AlAs was studied experimentally, and its pressure derivative of the bulk modulus equals 4.7. As measured, Ca3Al2Si3O12 (grossular garnet, isothermal) is found to have a pressure derivative of the bulk modulus of 4.5. As measured, AlSb (F-43m, zincblende) is found to have a pressure derivative of the bulk modulus of 4.55. CsBr (Pm-3m, CsCl structure) was studied experimentally, and its pressure derivative of the bulk modulus equals 5.95. In was studied experimentally, and its pressure derivative of the bulk modulus equals 5.6. MgO (Birch-Murnaghan fit, 300 K) was studied experimentally, and its pressure derivative of the bulk modulus equals 3.99. As measured, Mg1.7Fe0.22SiH0.16O4 (Fd-3m, hydrous ringwoodite, adiabatic modulus, 298 K) is found to have a pressure derivative of the bulk modulus of 5.3. As measured, LiI is found to have a pressure derivative of the bulk modulus of 6.15.